Values from experiment

Researchers measured Ag4Sn (P63/mmc, Mg type (hP2)) and found that its resistivity is 58.1 μΩ cm.
When Mo (293 K) is measured, the resistivity is 5.29 μΩ cm.
Researchers measured Rh (293 K) and found that its resistivity is 4.8 μΩ cm.
When Sb (at normal temperature, along c) is measured, the resistivity is 35.6 μΩ cm.
When Ni (conductivity, high purity, approximate, 300 K) is measured, the resistivity is 6.85 μΩ cm.
Researchers measured Al (298 K) and found that its resistivity is 2.709 μΩ cm.
When MoAlB (ceramic, hot-pressed, up to 96.7% dense) is measured, the resistivity is 34.4 μΩ cm.
When Y (hcp) is measured, the resistivity is 60 μΩ cm.
Researchers measured Cu (conductivity, annealed, IACS standard value, 293 K) and found that its resistivity is 1.724 μΩ cm.
When Al (conductor wire, 293 K) is measured, the resistivity is 2.9 μΩ cm.
When Mo is measured, the resistivity is 5.88 μΩ cm.
Researchers measured UAs2 (P4/nmm, Cu2Sb type, 293 K) and found that its resistivity is 195 μΩ cm.